Values from experiment

GaP (powder, cubic, to tetragonal beta-Sn type structure, onset on loading, ruby scale, 301 K) by measurement -> transition pressure 215 kbar
CeAl2 (to collapsed alpha-Ce type phase, approximate) by measurement -> transition pressure 60 kbar
CoSiO3 (pyroxene, decomposes to Co2SiO4 spinel + SiO2 rutile-type, approximate, 1173 K) by measurement -> transition pressure 125 kbar
LaAg (Pm-3m, polycrystal, CsCl type, to tetragonally distorted structure, quasihydrostatic, preliminary, 300 K) by measurement -> transition pressure 16 kbar
Se (α-monoclinic, to metallic high-pressure phase, approximate) by measurement -> transition pressure 100 kbar
I (molecular crystal, to monoatomic lattice, approximate) by measurement -> transition pressure 210 kbar
Si (Fd-3m, diamond, to metallic body-centred tetragonal structure, approximate) by measurement -> transition pressure 125 kbar
Sc (to Sc II, approximate) by measurement -> transition pressure 170 kbar